Reported measurements

Experiments find that Ti3Pt (Pm-3n, A15) has a superconducting temperature of 0.49 K.
Experiments find that PrOs4Sb12 (lower of two transitions, attributed to the bulk) has a superconducting temperature of 1.7 K.
Experiment gives Pb (Fm-3m, fcc) a superconducting temperature of 7.2 K.
Experiments find that YBa2Cu3O6.93 (ceramic, annealed 800 C in N2, then reoxygenated) has a superconducting temperature of 91 K.
Experiments find that Tl2Ca2Ba2Cu3O10 (film, 1.5 um thin film, highest Tc, oxygen content not determined) has a superconducting temperature of 105 K.
Experiment gives Cr3Ir (Pm-3n, A15, strictly stoichiometric) a superconducting temperature of 0.16 K.
Experiments find that Bi1.64Pb0.36Sr2CaCu2O8 (powder, Bi-2212, onset of shielding, Ar-annealed) has a superconducting temperature of 102 K.
Experiment gives Bi2Sr2CaCu2O8 (Bi-2212, onset, after cooling in Ar, oxygen-reduced) a superconducting temperature of 95 K.
Experiments find that YBa2Cu3O7 (film, thick film on yttria-stabilised zirconia) has a superconducting temperature of 92 K.
Experiments find that TlBa2(Ca0.83Tl0.17)Cu2O6.75 (P4/mmm, Tl-1212) has a superconducting temperature of 103 K.
Experiment gives Cr0.4Re0.6 (P42/mnm, D8_b) a superconducting temperature of 2.1 K.
Experiment gives Ti (film, Xe ion beam sputtered, lattice expanded about 1% over bulk) a superconducting temperature of 2.5 K.
Experiment gives KC8 (approximate value) a superconducting temperature of 0.15 K.
Experiments find that Bi2Sr2CaCu2O8 (orthorhombic, unspecified oxygen excess) has a superconducting temperature of 75 K.
Experiments find that Tl2Ba2CaCu2O8 (film, c-axis oriented polycrystalline film, approximate Tc0) has a superconducting temperature of 102 K.
Experiment gives V3Ge (Pm-3n, A15) a superconducting temperature of 6.3 K.
Experiment gives Sm1.2Mo6S8 (Chevrel) a superconducting temperature of 2.9 K.
Experiment gives Nb35Ti15Zr50 a superconducting temperature of 8.9 K.
Experiment gives Y0.8Pr0.2Ba2Cu3O7 a superconducting temperature of 78 K.
Experiment gives Nd1.85Ce0.15CuO4 (slightly oxygen-deficient (O4-y, y unspecified), maximum versus Ce content) a superconducting temperature of 24 K.
Experiments find that Lu1.2Mo6S8 (upper end (onset) of transition range, zero pressure) has a superconducting temperature of 2 K.
Experiments find that Sm0.5Ho0.5Ba2Cu3O7 has a superconducting temperature of 90 K.
Experiments find that Pb (film, 85 Å getter-sputtered film, deposited at -195 C) has a superconducting temperature of 7.2 K.
Experiments find that CaC6 has a superconducting temperature of 11 K.
Experiment gives Ta3Ir (Pm-3n, A15, highest reported, composition may deviate from 3:1) a superconducting temperature of 6.6 K.
Experiment gives Y2C3 (I-43d, Pu2C3 type, first report; depends on synthesis method) a superconducting temperature of 11 K.
Experiment gives HgBa2Ca4Cu5O12 (P4/mmm, Hg-1245, optimal oxygen content, excess oxygen delta omitted from formula) a superconducting temperature of 112 K.
Experiment gives Cu1.8Mo6S8 (Mo6PbS8 type) a superconducting temperature of 11 K.
Experiment gives YBa2Cu3O7 (ceramic, orthorhombic, zero field; oxygen-deficient O7-x) a superconducting temperature of 79 K.
Experiment gives CaBi3 a superconducting temperature of 1.7 K.
Experiments find that SrPdNiGe2 (I4/mmm, polycrystal, ThCr2Si2 type, onset) has a superconducting temperature of 2.1 K.
Experiment gives KC8 a superconducting temperature of 0.14 K.